Values from experiment

formula, source, band gap [eV]
"AlN (P63mc, wurtzite)", measured, 5.8
Sr0.6Ba1.4SiO4 (Eu2+-doped phosphor), measured, 5.7